{"formula": "Sb (rhomboedrisch)", "source": "experimental", "melting point [°C]": 630}
{"formula": "Co2Si (β)", "source": "experimental", "melting point [°C]": 1334}